Laboratory data

composition, source, linear thermal expansion coefficient [10⁻⁶/K]
"CsI (Pm-3m, CsCl structure, 800 K)", lab-measured, 69.7
"Cr2N (porosity 6.1%, 293 to 1373 K)", lab-measured, 9.41
Ag (300 K), lab-measured, 18.73
"YBa2Cu3O6.95 (along a, 150 to 300 K)", lab-measured, 5.2
"Zn (hcp, 273 K)", lab-measured, 30
"AlN (bulk value, 293 to 2173 K)", lab-measured, 6.1
Al2SiO5 (kyanite), lab-measured, 9.2
"LiYF4 (along c, 100 K)", lab-measured, 3.18